As measured, GaAs (deep donor, optical ionisation energy, for excess-As-related intrinsic defect) is found to have a defect level below the conduction band of 0.72 eV. Si (A centre, radiation-induced, for A centre (vacancy-oxygen)) was studied experimentally, and its defect level below the conduction band equals 0.18 eV. SiC (P63mc, 4H, Z1/2 center, epitaxial layer, for C vacancy) was studied experimentally, and its defect level below the conduction band equals 0.63 eV. As measured, Si (double donor, ++/+, substitutional, 1s(A1), for Se) is found to have a defect level below the conduction band of 0.5932 eV. As measured, Ge (Fd-3m, diamond, donor, for As) is found to have a defect level below the conduction band of 0.014 eV. ZnS (double donor, activation energy, transition printed as V_S(-) to V_S, for S vacancy) was studied experimentally, and its defect level below the conduction band equals 0.6 eV. As measured, Ge (double acceptor, -/2-, substitutional, apparent activation energy, for Co) is found to have a defect level below the conduction band of 0.325 eV. SiC (6H, acceptor (-/0), for V) was studied experimentally, and its defect level below the conduction band equals 0.72 eV. As measured, C (Fd-3m, diamond, deep donor, substitutional N (P1 center), type Ib HPHT diamond, for N) is found to have a defect level below the conduction band of 1.7 eV. CdTe (donor, singly ionised centre, for Cd interstitial) was studied experimentally, and its defect level below the conduction band equals 0.02 eV. Ge (second level, for Co) was studied experimentally, and its defect level below the conduction band equals 0.3 eV. GaP (F-43m, zincblende, donor, P site, for S) was studied experimentally, and its defect level below the conduction band equals 0.107 eV. As measured, Si (acceptor level, for Sn-vacancy pair) is found to have a defect level below the conduction band of 0.501 eV. Ge (donor, second ionization level (E2), for Te) was studied experimentally, and its defect level below the conduction band equals 0.3 eV. As measured, GaAs (donor, As site, approximate, for Se) is found to have a defect level below the conduction band of 0.006 eV. As measured, CdSe (film, electron trap, for selenium vacancy) is found to have a defect level below the conduction band of 0.14 eV.